Laboratory data

Q: What transition pressure has been measured for KNO3 (Pnma, II, to KNO3-IV (orthorhombic Pnma), approximate, 298 K)?
A: 3 kbar.

Task: give the experimental result for I2 (approximate, onset of molecular dissociation).
Answer: transition pressure 210 kbar

Q: What transition pressure has been measured for SrIrO3 (6H, to perovskite, 1273 K)?
A: 45 kbar.

Task: give the experimental result for TeO2 (tetragonal, to orthorhombic, continuous, approximate).
Answer: transition pressure 9 kbar